Reported measurements

| composition | saturation moment per atom [μB], experimental |
|---|---|
| Dy (along a, 0 K) | 10 |
| YCo2 (amorphous, film, 4.2 K) | 1.1 |